In the laboratory, Fe (Fm-3m, polycrystal, γ, for Cr, 1233 to 1669 K) shows a diffusion prefactor D0 of 10.8 cm²/s.
In the laboratory, Ti (polycrystal, for Nb, 1223 to 1784 K) shows a diffusion prefactor D0 of 0.00029 cm²/s.
In the laboratory, V2O5 (film, chemical diffusion coefficient, from re-equilibration kinetics, for O, 423 to 673 K) shows a diffusion prefactor D0 of 5.6e-11 cm²/s.
According to lab measurements, Si (substitutional, for Au) has a diffusion prefactor D0 of 0.00275 cm²/s.